Laboratory data

As measured, U2Ni2Sn (P4/mbm, powder, Mo2FeB2 type, shortest U-U distance, for U-U) is found to have a bond length of 3.58 Å. As measured, KAl2(AlSi3O10)(OH)2 (C2/c, muscovite, mean, octahedral Al to O and OH, for Al-O) is found to have a bond length of 1.95 Å. As measured, LiI (for Li-I) is found to have a bond length of 3.002 Å. HgO (Pnma, montroydite, orthorhombic, for Hg-O) was studied experimentally, and its bond length equals 2.039 Å. As measured, SrO (for Sr-O) is found to have a bond length of 2.57 Å. FeSbS (P21/c, arsenopyrite type, shortest of three Fe-S bonds, for Fe-S) was studied experimentally, and its bond length equals 2.221 Å. As measured, CeN (Fm-3m, NaCl type, for Ce-N) is found to have a bond length of 2.5 Å. As measured, Pt2Br6(NH3)4 (Immm, Pt-Br(2), for Pt-Br) is found to have a bond length of 2.445 Å. TcP4 (r (orthorhombic), metal-metal pair distance, for Tc-Tc) was studied experimentally, and its bond length equals 3.002 Å. As measured, CoF3 (for Co-F) is found to have a bond length of 1.89 Å. PtBr4 (shortest (terminal) of three M-X distances in the MX6 octahedron, for Pt-Br) was studied experimentally, and its bond length equals 2.456 Å. FePO4 (Pnma, heterosite, average Fe-O bond length, for Fe-O) was studied experimentally, and its bond length equals 2.015 Å. LiAlSi2O6 (mean Si-O distance in the silicate tetrahedra, for Si-O) was studied experimentally, and its bond length equals 1.618 Å. As measured, CaCO3 (calcite, for C-O) is found to have a bond length of 1.281 Å. BN (cubic, for B-N) was studied experimentally, and its bond length equals 1.57 Å. As measured, HgBr2 (distorted octahedral, two nearest Br of distorted octahedron, for Hg-Br) is found to have a bond length of 2.48 Å. As measured, K8Nb7P7O39 (P-1, shortest at Nb6 site, average structure of modulated phase, for Nb-O, 293 K) is found to have a bond length of 1.829 Å. CuCl2(H2O)2 (for O-H, 298 K) was studied experimentally, and its bond length equals 0.948 Å. As measured, LiCl (for Li-Cl) is found to have a bond length of 2.56 Å. As measured, Ho7NiI12 (R-3, shortest Ho-I, cluster Ho site, for Ho-I, 293 K) is found to have a bond length of 3.0808 Å. As measured, CsH3(SeO3)2 (P-1, phase I, Se(2)-O(4), for Se-O, 298 K) is found to have a bond length of 1.7 Å. CaMg(CO3)2 (dolomite, for C-O) was studied experimentally, and its bond length equals 1.281 Å. As measured, CaMgSi2O6 (C2/c, diopside, mean, for Ca-O) is found to have a bond length of 2.5 Å. As measured, KNaPt(CN)4(H2O)3 (Pt-Pt spacing along chain, for Pt-Pt) is found to have a bond length of 3.26 Å.